- Co (313 K): linear thermal expansion coefficient (lab-measured) 13.8 10⁻⁶/K
- SrB2O4 (ceramic, crystallised from pressed glass powder, 293 to 573 K): linear thermal expansion coefficient (lab-measured) 1.2 10⁻⁶/K
- Mn (δ): linear thermal expansion coefficient (lab-measured) 41.6 10⁻⁶/K
- U0.61Pu0.174Mo0.216 (γ-U, bcc, U-20Pu-10Mo by weight, γ above 525 C, 823 to 1173 K): linear thermal expansion coefficient (lab-measured) 18.5 10⁻⁶/K
- Ti (α, 1156 K): linear thermal expansion coefficient (lab-measured) 11.8 10⁻⁶/K
- KAlSi2O6 (keatite type, along a, 293 to 1073 K): linear thermal expansion coefficient (lab-measured) 2.8 10⁻⁶/K
- BaPrCo0.5Fe1.5O6 (double perovskite, oxygen-deficient (O6-delta), wide-range average, may include chemical expansion, 293 to 1073 K): linear thermal expansion coefficient (lab-measured) 19.1 10⁻⁶/K
- Cu (273 to 373 K): linear thermal expansion coefficient (lab-measured) 16.66 10⁻⁶/K
- Mo (nominal value, reference material for 293-2500 K): linear thermal expansion coefficient (lab-measured) 5 10⁻⁶/K
- PuO2 (Fm-3m, fluorite, average lattice expansion, along a): linear thermal expansion coefficient (lab-measured) 11.61 10⁻⁶/K
- Cd (273 to 373 K): linear thermal expansion coefficient (lab-measured) 29.4 10⁻⁶/K
- Si (high purity, 1500 K): linear thermal expansion coefficient (lab-measured) 4.556 10⁻⁶/K
- AgGa0.58In0.42Se2 (in the basal plane, 298 to 633 K): linear thermal expansion coefficient (lab-measured) 16.8 10⁻⁶/K
- Y0.20Mo0.05Er0.05Bi0.70O1.575 (Fm-3m, ceramic, cubic fluorite, mean over heating range): linear thermal expansion coefficient (lab-measured) 13.21 10⁻⁶/K
- BeO (ceramic, 99.5% beryllia, about 95% dense): linear thermal expansion coefficient (lab-measured) 7.5 10⁻⁶/K
- Pt0.9Ir0.1 (673 K): linear thermal expansion coefficient (lab-measured) 10.02 10⁻⁶/K